Measured properties

CuWO2F4(H2O)4 was studied experimentally, and its monoclinic angle β equals 104 °.
As measured, Cd(IO3)2 (powder, ζ) is found to have a monoclinic angle β of 91 °.
As measured, PbWO4 (raspite) is found to have a monoclinic angle β of 108 °.
Pb((UO2)3O3(OH)2)(H2O)3 (masuyite) was studied experimentally, and its monoclinic angle β equals 90 °.
As measured, S (powder, phase III of Geller (pressure-induced, quenched), quenched from high pressure; tentative monoclinic indexing, 298 K) is found to have a monoclinic angle β of 96 °.
As measured, CaAl2Si2O8(H2O)4 (gismondite, 15 K) is found to have a monoclinic angle β of 93 °.
NiBr2(H2O)6 (monoclinic) was studied experimentally, and its monoclinic angle β equals 51 °.
As measured, Y6I7C2 is found to have a monoclinic angle β of 124 °.
BaInF5 (SrFeF5 type) was studied experimentally, and its monoclinic angle β equals 96 °.
Fe2Al9Si4O22(OH)2 (staurolite, 298 K) was studied experimentally, and its monoclinic angle β equals 90 °.
Al2Si4O10(OH)2 (pyrophyllite, 2M1 mica) was studied experimentally, and its monoclinic angle β equals 100 °.
Ni(NH3)4(NO2)2 (trans, monoclinic, 130 K) was studied experimentally, and its monoclinic angle β equals 115 °.
KBe2(BO3)F2 was studied experimentally, and its monoclinic angle β equals 113 °.
As measured, Fe2Si4O10(OH)2 (ferripyrophyllite) is found to have a monoclinic angle β of 96 °.
As measured, Na3Mn(PO4)(CO3) (sidorenkite) is found to have a monoclinic angle β of 90 °.
As measured, Sc(NO3)3(H2O)4 is found to have a monoclinic angle β of 98 °.
As measured, CuDy3.33Pb1.5S7 (monoclinic) is found to have a monoclinic angle β of 105 °.
PbCo3(P2O7)2 was studied experimentally, and its monoclinic angle β equals 112 °.
Li2TiO3 was studied experimentally, and its monoclinic angle β equals 100 °.
As measured, CuKPO4 is found to have a monoclinic angle β of 92 °.
Ca2SiO4 (β) was studied experimentally, and its monoclinic angle β equals 94 °.
As measured, ZrO2 (monoclinic, 298 K) is found to have a monoclinic angle β of 99 °.
K2Hg3Ge2S8 (β, monoclinic) was studied experimentally, and its monoclinic angle β equals 95 °.
As measured, KMnF4 (TlAlF4-related, P2_1/a setting) is found to have a monoclinic angle β of 91 °.